Measured properties

Researchers measured CoGe1.5Se1.5 (cubic, directly measured density) and found that its density is 6.6 g/cm³.

When Ti2O3 (R-3c, corundum) is measured, the density is 4.5 g/cm³.

Researchers measured Pb6As2O7Cl4 (heliophyllite) and found that its density is 6.9 g/cm³.

When MgNaK2Ca2Al9Si27O72(H2O)18 (P63/mmc, erionite, from X-ray cell) is measured, the density is 2 g/cm³.

When Ag2Se (P212121, orthorhombic, 293 K) is measured, the density is 8.2 g/cm³.

Researchers measured Ca2Mg(CO3)2B2(OH)8(H2O)4 (carboborite) and found that its density is 2.1 g/cm³.

Researchers measured BaTa2O6 (P6/mmm, hexagonal, experimental density) and found that its density is 7.7 g/cm³.

When KMgCl3(H2O)6 (Pnna, carnallite) is measured, the density is 1.6 g/cm³.

Researchers measured La4Ge3Se2S10 (rhombohedral, calculated from X-ray cell) and found that its density is 4.6 g/cm³.

Researchers measured TlNiSe2 (tetragonal) and found that its density is 8.7 g/cm³.

When MgBO2(OH) (ascharite) is measured, the density is 2.7 g/cm³.

Researchers measured UO2 (cubic, theoretical density) and found that its density is 11 g/cm³.